Researchers measured U3O8 (pitchblende, 298 K) and found that its density is 8300 kg/m³.
Researchers measured Cu0.7Zn0.3 (brass, 70% Cu 30% Zn, 298 K) and found that its density is 8600 kg/m³.
When La0.9Sr0.1Ga0.8Mg0.2O2.85 (from lattice constants, 298 K) is measured, the density is 6660 kg/m³.
When NaBr (298 K) is measured, the density is 3203 kg/m³.
When Fe3Al (Fm-3m, DO3, nominal Fe3Al, alloy listed with about 2.5 wt% Cr and 1 wt% Nb) is measured, the density is 6720 kg/m³.
When Co0.35Fe0.65 (approximate composition, typical value) is measured, the density is 8040 kg/m³.
When Tb (α, 297 K) is measured, the density is 8230 kg/m³.
Researchers measured AlB12 (orthorhombic/tetragonal) and found that its density is 2600 kg/m³.
Researchers measured NaBH4 (298 K) and found that its density is 1074 kg/m³.
When Sn (α, 293 K) is measured, the density is 5769 kg/m³.
When C (graphite, filament) is measured, the density is 2250 kg/m³.
When Au (bulk) is measured, the density is 19280 kg/m³.